When P (enthalpy of atomization at 25 C, 298 K) is measured, the cohesive energy is 315 kJ/mol. When Ti (P63/mmc, hcp, standard enthalpy of atomization, 298 K) is measured, the cohesive energy is 470 kJ/mol. When Be (enthalpy of atomisation) is measured, the cohesive energy is 325 kJ/mol. Researchers measured Nb (enthalpy of atomisation at 298 K, from standard state, 298 K) and found that its cohesive energy is 721 kJ/mol. When Sn (atomisation enthalpy at 25 C, 298 K) is measured, the cohesive energy is 301 kJ/mol. Researchers measured In (sublimation enthalpy at 298 K, 298 K) and found that its cohesive energy is 243 kJ/mol. When W (enthalpy of atomisation at 298.15 K, 298.15 K) is measured, the cohesive energy is 849 kJ/mol. Researchers measured SnO2 (enthalpy at 298 K, per formula unit, 298.15 K) and found that its cohesive energy is 1380 kJ/mol. Researchers measured P (standard enthalpy of atomisation) and found that its cohesive energy is 316 kJ/mol. When V (standard atomisation enthalpy) is measured, the cohesive energy is 515 kJ/mol. Researchers measured Li (standard atomisation enthalpy, 298 K) and found that its cohesive energy is 161 kJ/mol. When V (standard enthalpy of atomisation, 298 K) is measured, the cohesive energy is 514 kJ/mol. Researchers measured Zr (sublimation enthalpy at 298.15 K, 298 K) and found that its cohesive energy is 593 kJ/mol. Researchers measured Se (standard enthalpy of atomisation) and found that its cohesive energy is 227 kJ/mol. When Na2SO3 (enthalpy of atomisation at 298 K, 298 K) is measured, the cohesive energy is 2360 kJ/mol. Researchers measured Pd (ccp, heat of atomization at 298 K, 298 K) and found that its cohesive energy is 381 kJ/mol. Researchers measured Bi (standard sublimation enthalpy, 298 K) and found that its cohesive energy is 210 kJ/mol. When Ag (Fm-3m, fcc, heat of atomization) is measured, the cohesive energy is 286 kJ/mol. When V (standard enthalpy of atomization) is measured, the cohesive energy is 514 kJ/mol. When C (graphite, enthalpy of atomisation) is measured, the cohesive energy is 717 kJ/mol. Researchers measured Te (sublimation enthalpy at 298 K, 298 K) and found that its cohesive energy is 197 kJ/mol. When Ni (sublimation enthalpy at 25 C, 298 K) is measured, the cohesive energy is 430 kJ/mol. Researchers measured W (enthalpy of atomization at room temperature, 298 K) and found that its cohesive energy is 860 kJ/mol. Researchers measured Ti (P63/mmc, hcp) and found that its cohesive energy is 469 kJ/mol.